Laboratory data

When P (P4 molecular solid, 298 K) is measured, the density is 1.82 g/cm³.